When DyCo12B6 (R-3m, SrNi12B6 type) is measured, the Curie temperature is 165 K.
When Ni3Fe is measured, the Curie temperature is 890 K.
Researchers measured Na2NiCoF7 (weberite) and found that its Curie temperature is 126 K.
Researchers measured Pr2(Co0.7Fe0.3)17 and found that its Curie temperature is 1090 K.
Researchers measured Co0.56Al0.44 (Pm-3m, B2) and found that its Curie temperature is 180 K.
When EuC2 (extrapolated to zero field) is measured, the Curie temperature is 20 K.
Researchers measured Au4Mn and found that its Curie temperature is 363 K.
When MnIn0.3Cr1.7S4 is measured, the Curie temperature is 36 K.
Researchers measured Nd0.5Sr0.5MnO3 and found that its Curie temperature is 261 K.
When SmRh2 (Fd-3m, cubic Laves, approximate) is measured, the Curie temperature is 22 K.
Researchers measured ErCo1.4Fe0.6 (Fd-3m, MgCu2 type) and found that its Curie temperature is 510 K.
When La0.5Bi0.5Mn0.67Ni0.33O3 (Pnma, orthorhombic perovskite) is measured, the Curie temperature is 97 K.
Researchers measured Pt0.9483Co0.0517 and found that its Curie temperature is 104 K.
When MnFe2O4 (Fd-3m, film, spinel, nanocrystalline film, about 700 nm thick) is measured, the Curie temperature is 581 K.
When DyFeNi4 is measured, the Curie temperature is 426 K.
When Er (transition from oblique helix to conical ferromagnet) is measured, the Curie temperature is 20 K.